composition	bond length (experimental) [Å]
V2O3 (corundum, shortest V-V, across shared octahedral face, paramagnetic metallic phase, for V-V, along c, 298 K)	2.7
RaS (Fm-3m, NaCl type (B1), for Ra-S)	3.29
Ag2(HSO4)2(H2SO4) (mean, unprotonated O, H2SO4 tetrahedra, for S-O)	1.43
CaP4O11 (P21/c, mean over six-coordinated Ca sites, for Ca-O)	2.33
NaCu(CN)2(H2O)2 (within the polymeric chain, for Cu-C)	1.92
FeCl2 (mean M-X distance, for Fe-Cl)	2.497
VSe2 (CdX2 type (layered), for V-Se)	2.492
Cu0.903Zn0.097 (Fm-3m, fcc, average over the disordered alloy)	2.58